BaMn2Fe16O27 (W-type hexagonal ferrite) | experimental | magnetic order ferrimagnetic